Task: give the experimental result for GaAs (cubic (-43m)).
Answer: density 5.31 g/cm³

Task: give the experimental result for Fe (Im-3m, bcc, 293 K).
Answer: density 7.869 g/cm³

Task: give the experimental result for Nb2Be17 (powder).
Answer: density 3.28 g/cm³

Task: give the experimental result for GaF3 (R-3c).
Answer: density 4.47 g/cm³

Q: What density has been measured for CaMnSiO4 (Pnma, olivine, 298 K)?
A: 3.441 g/cm³.

Q: What density has been measured for CBr4 (α, monoclinic)?
A: 3.42 g/cm³.

Q: What density has been measured for ThS (cubic, theoretical density)?
A: 9.57 g/cm³.

Q: What density has been measured for SmS1.94?
A: 5.6 g/cm³.